formula	unit cell (lab-measured)
Ti2Be17 (P63/mmc, β, Th2Ni17 type)	a = 7.35 Å
Pr117Co52Ge112 (Fm-3m, Tb117Fe52Ge112 type)	a = 29.32 Å
Cu2CdGeS4 (orthorhombic)	c = 6.3 Å
B2O3 (P31, powder, boron oxide-I, 293 K)	a = 4.33 Å, c = 8.39 Å